When LiAlSiO4 (for Li, along c) is measured, the activation energy of ionic conduction is 0.78 eV.
Researchers measured SrF2 (323 to 783 K) and found that its activation energy of ionic conduction is 0.9 eV.
Researchers measured NaAl11O17 (polycrystal, β-Al2O3, for Na) and found that its activation energy of ionic conduction is 0.27 eV.
Researchers measured Ag2GeS3 (amorphous, glass, for Ag) and found that its activation energy of ionic conduction is 0.33 eV.
Researchers measured KI (intrinsic, 723 to 948 K) and found that its activation energy of ionic conduction is 1.6 eV.
Researchers measured Cu1.96Te (above the 350 °C phase transition, from ln(sigma T), for Cu) and found that its activation energy of ionic conduction is 0.2 eV.
Researchers measured AgCl (extrinsic, low-temperature range) and found that its activation energy of ionic conduction is 0.39 eV.
When GaI3 (polycrystal, 463 to 478 K) is measured, the activation energy of ionic conduction is 2.2 eV.
When Zr0.85Ca0.15O1.85 (Fm-3m, polycrystal, fluorite, from fit of sigma, not sigma T; independent of oxygen pressure, for O, 1000 to 2025 K) is measured, the activation energy of ionic conduction is 1.3 eV.
When Mg0.5Zr2(PO4)3 (P21/c, for Mg) is measured, the activation energy of ionic conduction is 0.82 eV.
Researchers measured NaCl (extrinsic, low-temperature region, for Na) and found that its activation energy of ionic conduction is 0.9 eV.
When (Na2O)1.4(Al2O3)11 (beta alumina, from log(sigma T) vs 1/T, for Na) is measured, the activation energy of ionic conduction is 0.2 eV.